According to lab measurements, GdCo2B2 (I4/mmm, 298 K) has a unit cell of a = 3.57 Å. According to lab measurements, FeCl2 (R-3m, CdCl2 type) has a unit cell of c = 17.54 Å. In the laboratory, CrBr3 (R-3, BiI3 type) shows a unit cell of a = 6.31 Å. According to lab measurements, PdMnTe (F-43m, C1_b half-Heusler, 298 K) has a unit cell of a = 6.27 Å. In the laboratory, Na2LiFeSi6O15 (emeleusite) shows a unit cell of a = 10.07 Å, b = 17.34 Å, c = 14 Å. According to lab measurements, InTe (I4/mcm, B37) has a unit cell of a = 8.44 Å, c = 7.14 Å. According to lab measurements, Gd(OH)2NO3 has a unit cell of a = 6.34 Å, b = 3.71 Å, c = 7.73 Å. In the laboratory, I (A14) shows a unit cell of a = 4.8 Å. In the laboratory, NiSO4(H2O)6 (β, monoclinic) shows a unit cell of a = 9.84 Å, b = 7.17 Å, c = 24 Å. According to lab measurements, PbSe (cubic, 299 K) has a unit cell of a = 6.12 Å. In the laboratory, Ni10P3Sn5 (T3, Ni10P3Sn5 type, triclinic) shows a unit cell of c = 10.12 Å. In the laboratory, ZrSe2 (P-3m1, CdI2 type) shows a unit cell of c = 6.13 Å. According to lab measurements, NbB (orthorhombic) has a unit cell of a = 3.3 Å, b = 8.71 Å. In the laboratory, Cd2InSe3Br (Fm-3m, defect NaCl type, after annealing at 1400 C under 2.5 GPa) shows a unit cell of a = 5.73 Å. In the laboratory, CeB6 (Pm-3m, CaB6 type) shows a unit cell of a = 4.14 Å. In the laboratory, Pu2O3 (P-3m1, A-type rare earth oxide) shows a unit cell of a = 3.84 Å, c = 5.96 Å. In the laboratory, NbO2 (I41/a, low-temperature tetragonal) shows a unit cell of c = 5.98 Å. In the laboratory, Ga2PbSiSe6 (monoclinic) shows a unit cell of a = 7.19 Å, b = 23.17 Å, c = 7.04 Å. In the laboratory, Ti2AlC0.5N0.5 (polycrystal, hexagonal) shows a unit cell of a = 3.02 Å. According to lab measurements, Ca9Y(PO4)7 (powder, whitlockite type, 298 K) has a unit cell of a = 10.43 Å, c = 37.36 Å. In the laboratory, Mg0.997Zr0.003 (P63/mmc, A3, solid solution limit, composition approximate) shows a unit cell of a = 3.21 Å, c = 5.21 Å. In the laboratory, Tm6WO12 (R-3) shows a unit cell of a = 9.68 Å, c = 9.23 Å. According to lab measurements, BPO4 (tetragonal) has a unit cell of a = 4.34 Å, c = 6.64 Å. In the laboratory, CeB6 (simple cubic) shows a unit cell of a = 4.14 Å. In the laboratory, Co4Al(OH)8OOH (double-layer, similar to C19) shows a unit cell of a = 3.12 Å, c = 23.7 Å. In the laboratory, Cu2S (high-chalcocite, hexagonal, form II, 425 K) shows a unit cell of a = 3.96 Å, c = 6.72 Å. According to lab measurements, NdBa0.5Sr0.5Co2O5 (P4/mmm, powder, tetragonal double perovskite, oxygen content 5+delta) has a unit cell of a = 3.84 Å, c = 7.68 Å. According to lab measurements, Li1.7Mn0.85Ni0.15O2.7 (R-3m, powder, α-NaFeO2 type) has a unit cell of a = 2.85 Å, c = 14.22 Å. In the laboratory, MgAl2O4 (Fd-3m, spinel) shows a unit cell of a = 8.07 Å. According to lab measurements, Ti (Im-3m, bcc, 1173 K) has a unit cell of a = 3.33 Å. According to lab measurements, PbSO4 (anglesite, Pbnm setting) has a unit cell of a = 6.96 Å, b = 8.47 Å, c = 5.4 Å. According to lab measurements, NaNO2 (orthorhombic (F5_5)) has a unit cell of a = 3.55 Å, b = 5.56 Å, c = 5.38 Å.